TiCl3 (trigonal, 298 K) was studied experimentally, and its formation enthalpy equals -721.7 kJ/mol.
As measured, Zn2SiO4 (willemite, 298 K) is found to have a formation enthalpy of -1636.5 kJ/mol.